- AgGaS2 (I-42d, chalcopyrite): elastic constant C33 (measured) 75.8 GPa
- Hf (P63/mmc, α, hcp, adiabatic, 298 K): elastic constant C33 (measured) 196.9 GPa